{"formula": "NaNO3 (at 589.3 nm, trigonal, in the basal plane)", "source": "experimental", "refractive index": 1.584}
{"formula": "Li4K10(SiO3)7 (at 589 nm)", "source": "experimental", "refractive index": 1.54}
{"formula": "Mg2TiO4 (at 589 nm)", "source": "experimental", "refractive index": 1.959}
{"formula": "KLa(SO4)2(H2O) (P21/c, at 591 nm, middle principal value, 298 K)", "source": "experimental", "refractive index": 1.584}
{"formula": "NaCl (at 124 nm)", "source": "experimental", "refractive index": 1.55}
{"formula": "Mg0.6Fe1.4SiO4 (Pnma, at 589 nm, olivine, least principal value)", "source": "experimental", "refractive index": 1.767}
{"formula": "Mo (at 476.8 nm)", "source": "experimental", "refractive index": 3.22}
{"formula": "Ag (at 395 nm, bulk sample)", "source": "experimental", "refractive index": 0.16}
{"formula": "SbSBr (at 570 nm, along c)", "source": "experimental", "refractive index": 4}
{"formula": "InF3 (at 589 nm, trigonal)", "source": "experimental", "refractive index": 1.453}
{"formula": "KAlSi3O8 (at 589 nm, orthoclase, single representative index)", "source": "experimental", "refractive index": 1.526}
{"formula": "Al3(PO4)2(OH)3(H2O)5 (at 589 nm, wavellite, greatest principal value)", "source": "experimental", "refractive index": 1.55}
{"formula": "GaP (THz range)", "source": "experimental", "refractive index": 3.34}
{"formula": "Na3AlF6 (film, cryolite, evaporated film)", "source": "experimental", "refractive index": 1.35}
{"formula": "TiO2 (P42/mnm, at 589 nm, rutile, synthetic, Verneuil-grown, along c)", "source": "experimental", "refractive index": 2.9}
{"formula": "Rb2SeO4 (at 589 nm, least principal value, 298 K)", "source": "experimental", "refractive index": 1.5515}
{"formula": "Li2K4Si6O15 (at 589 nm, greatest principal value)", "source": "experimental", "refractive index": 1.515}
{"formula": "NaCl (Fm-3m, at 1277 nm, rock salt)", "source": "experimental", "refractive index": 1.529}
{"formula": "CuCl2(H2O)2 (Pmna, at 589 nm, eriochalcite, least principal value)", "source": "experimental", "refractive index": 1.646}
{"formula": "SiO2 (amorphous, film, at 550 nm, sputtered film)", "source": "experimental", "refractive index": 1.47}
{"formula": "Pt (film, at 1500 nm, indicative, varies with preparation)", "source": "experimental", "refractive index": 5.143}
{"formula": "(NH4)2SiF6 (at 589 nm, α (cryptohalite))", "source": "experimental", "refractive index": 1.3696}
{"formula": "BN (at 589 nm, 4-coordinated)", "source": "experimental", "refractive index": 2.117}
{"formula": "Te (at 10200 nm, along c, 298 K)", "source": "experimental", "refractive index": 6.249}
{"formula": "KH2PO4 (at 1000 nm, in the basal plane)", "source": "experimental", "refractive index": 1.496}
{"formula": "Na3Ca(CO3)Si3Al3O12(H2O) (at 589 nm, cancrinite, in the basal plane)", "source": "experimental", "refractive index": 1.55}
{"formula": "KNbO3 (at 632.8 nm, n3, least principal value)", "source": "experimental", "refractive index": 2.1687}
{"formula": "InP (at 91.8 nm)", "source": "experimental", "refractive index": 0.701}
{"formula": "SbI3 (at 671 nm, hexagonal, in the basal plane)", "source": "experimental", "refractive index": 2.78}
{"formula": "LiTaO3 (at 633 nm, trigonal 3m, along c)", "source": "experimental", "refractive index": 2.18}
{"formula": "NaBePO4 (beryllonite, mean of principal indices)", "source": "experimental", "refractive index": 1.56}
{"formula": "ZrSiO4 (I41/amd, at 589 nm, zircon, mean of the principal indices)", "source": "experimental", "refractive index": 1.95}